By experiment, one obtains for CaCO3 (Pnma, aragonite, listed as specific gravity) a density of 3 g/cm³.
Measurements on Al65Ti25V10 (P4/mmm, polycrystal, L1_0) yield a density of 3.7 g/cm³.
Measurements on CaMg(AsO4)(OH)(H2O)5 (P21/m, camgasite, measured specific gravity) yield a density of 2.4 g/cm³.
By experiment, one obtains for RbInSnSe4 (polycrystal, cubic, calculated from X-ray cell) a density of 4.6 g/cm³.
By experiment, one obtains for BaNa2Al4Si4O16 (Ibam, banalsite, calculated from X-ray cell) a density of 3.1 g/cm³.
By experiment, one obtains for H2SeO4 a density of 3 g/cm³.
By experiment, one obtains for Bi2Mo3O12 (P21/c) a density of 6.3 g/cm³.
By experiment, one obtains for Ca(Pr0.5Ta0.5)O3 (perovskite-type) a density of 6.2 g/cm³.
Measurements on ZnCO3 (smithsonite) yield a density of 4.4 g/cm³.
Measurements on Li(NH3)4 (cubic, X-ray density, cubic phase stable about 82-89 K) yield a density of 0.57 g/cm³.
By experiment, one obtains for Mn3B(PO4)(OH)6 (seamanite, directly measured density) a density of 3.1 g/cm³.
By experiment, one obtains for PuB6 (approximate) a density of 7.2 g/cm³.
Measurements on Bi12GeO20 (I23) yield a density of 9.2 g/cm³.
By experiment, one obtains for Hf (α, hcp, 293 K) a density of 13 g/cm³.
By experiment, one obtains for Be3Al2Si6O18 (beryl, specific gravity, alkali-free beryl) a density of 2.7 g/cm³.
By experiment, one obtains for CaMg(CO3)2 a density of 2.9 g/cm³.
Measurements on CuSeO3(H2O)2 (P212121, orthorhombic) yield a density of 3.3 g/cm³.
By experiment, one obtains for Pb (extrapolated to 0 K, 0 K) a density of 12 g/cm³.
By experiment, one obtains for Be2SiO4 (phenakite, from specific gravity) a density of 3 g/cm³.
By experiment, one obtains for Al2O3 (ceramic, theoretical full density) a density of 4 g/cm³.
Measurements on Al2Si4O10(OH)2 (pyrophyllite) yield a density of 2.8 g/cm³.
By experiment, one obtains for NpF4 (C2/c, monoclinic, ZrF4 type) a density of 6.8 g/cm³.
Measurements on NaCeSr3(PO4)3F (P-3, belovite-(Ce), natural mineral) yield a density of 4.2 g/cm³.
By experiment, one obtains for Pb (specific gravity relative to water) a density of 11 g/cm³.